Experimental results

| formula | unit cell, experimental |
|---|---|
| VH2P3O10 | a = 7.378 Å, b = 8.786 Å, c = 11.702 Å |